Values from experiment

As measured, SiO2 (amorphous, fused silica, average value, 298 K) is found to have a Young's modulus of 69 GPa.
As measured, MoSi2 (ceramic, about 5% porosity) is found to have a Young's modulus of 405 GPa.
Al3Ni2 was studied experimentally, and its Young's modulus equals 224 GPa.
Mo (299 K) was studied experimentally, and its Young's modulus equals 317 GPa.
As measured, SiC (ceramic, hot pressed, 298 K) is found to have a Young's modulus of 440 GPa.
As measured, Fe (polycrystal, alpha, annealed, commercial purity) is found to have a Young's modulus of 207 GPa.
As measured, SiC (ceramic, hot-pressed, grade SiC-HPN) is found to have a Young's modulus of 443 GPa.
SiC (ceramic, sintered, porosity below 2%) was studied experimentally, and its Young's modulus equals 400 GPa.
As measured, TiB2 (298 K) is found to have a Young's modulus of 551 GPa.
As measured, Mo (1273 K) is found to have a Young's modulus of 270 GPa.
As measured, Sn (polycrystal) is found to have a Young's modulus of 45 GPa.
As measured, Au (polycrystal, cast, 99.995 wt% pure) is found to have a Young's modulus of 78 GPa.
As measured, Al23O27N5 (Fd-3m, polycrystal, γ-AlON, cubic spinel structure) is found to have a Young's modulus of 315 GPa.
As measured, Zr0.8Y0.4O2.2 (cubic, static modulus, along [101], 298 K) is found to have a Young's modulus of 185 GPa.
As measured, Al2O3 ((0001) face, 298 K) is found to have a Young's modulus of 460 GPa.
Nb (Im-3m, polycrystal, bcc, recrystallised sheet, 1173 K) was studied experimentally, and its Young's modulus equals 110 GPa.
Tl was studied experimentally, and its Young's modulus equals 6.9 GPa.
As measured, FeS2 (pyrite, crystals possibly twinned, along [100]) is found to have a Young's modulus of 346 GPa.
SrF2 (polycrystal, cubic, polycrystal average from single-crystal data, 293 K) was studied experimentally, and its Young's modulus equals 90 GPa.
GaAs was studied experimentally, and its Young's modulus equals 110 GPa.
As measured, Be (wire, 298 K) is found to have a Young's modulus of 315 GPa.
As measured, C (Fd-3m, diamond, on (111) plane, along in (111) plane) is found to have a Young's modulus of 1160 GPa.
As measured, Cr (extracted whisker, about 1 wt% impurities, along [112], 298 K) is found to have a Young's modulus of 240 GPa.
Be2C was studied experimentally, and its Young's modulus equals 350 GPa.